Measured properties

According to lab measurements, Mg (rounded mean value near room temperature, 298 K) has a heat capacity of 25.5 J/(mol K). According to lab measurements, LiNbO3 (R3c) has a heat capacity of 93 J/(mol K). In the laboratory, Fe (α, 298.15 K) shows a heat capacity of 25 J/(mol K). In the laboratory, MgO (mean over 0-100 C, 273 to 373 K) shows a heat capacity of 41.16 J/(mol K). According to lab measurements, BeAl2O4 (chrysoberyl, 298 K) has a heat capacity of 105.38 J/(mol K). In the laboratory, AgCl (1858 data) shows a heat capacity of 54.6 J/(mol K). In the laboratory, Ca2Mg5Si8O22(OH)2 (tremolite, 298 K) shows a heat capacity of 713 J/(mol K). According to lab measurements, SrS (298 K) has a heat capacity of 48.7 J/(mol K). According to lab measurements, Cu (polycrystal, oxygen-free copper, 298 K) has a heat capacity of 24.5 J/(mol K). In the laboratory, MoS2 shows a heat capacity of 64 J/(mol K). According to lab measurements, Be (298 K) has a heat capacity of 16.9 J/(mol K). According to lab measurements, TiO2 (rutile) has a heat capacity of 55.1 J/(mol K).